Laboratory data

- Si (n-type, chemically prepared surface, with Mo, 300 K): Schottky barrier for electrons (experimental) 0.56 eV
- Si ((100) face, n-type Si, with PtSi, 298 K): Schottky barrier for electrons (experimental) 0.86 eV
- Si (n-type Si, with Cu3Si): Schottky barrier for electrons (experimental) 0.55 eV
- CdP2 (7e+16 carriers per cm³, n-type, electrochemically deposited metal, cleaved surface, with Ni): Schottky barrier for electrons (experimental) 0.83 eV
- SiC (P63mc, 4H, effective barrier of inhomogeneous contact, area-corrected Richardson plot, with Ni2Si): Schottky barrier for electrons (experimental) 1.5 eV
- GaAs ((100) face, n-type, as-deposited at 350-400 C, with ScAs): Schottky barrier for electrons (experimental) 0.81 eV
- ZnO ((000-1) face, hydrogen peroxide treated, air-exposed, ideality factor 1.03, with Pd): Schottky barrier for electrons (experimental) 0.83 eV
- GaAs (film, 1e+16 carriers per cm³, MOCVD-grown GaAs, metal deposited in UHV, with Ga): Schottky barrier for electrons (experimental) 0.59 eV
- Al0.15Ga0.85N (film, 1e+17 carriers per cm³, with Ti): Schottky barrier for electrons (experimental) 0.84 eV
- Si ((100) face, n-type, with Ni): Schottky barrier for electrons (experimental) 0.66 eV
- In0.52Al0.48As (film, with Al): Schottky barrier for electrons (experimental) 0.56 eV
- GaAs ((-1-1-1) face, epitaxial contact deposited at about 600 C; approximate, with Sc0.32Er0.68As): Schottky barrier for electrons (experimental) 0.63 eV
- GaAs (vacuum-cleaved surface, with Au, 298 K): Schottky barrier for electrons (experimental) 0.95 eV
- GaN (n-type, Ni/Au contact, as-deposited, with Ni): Schottky barrier for electrons (experimental) 0.56 eV
- GaAs (n-type, HCl:H2O cleaned, contact annealed at 350 C, with Ni): Schottky barrier for electrons (experimental) 0.82 eV
- Si ((100) face, n-type, (100) silicide, 7-fold coordinated interface, with NiSi2): Schottky barrier for electrons (experimental) 0.65 eV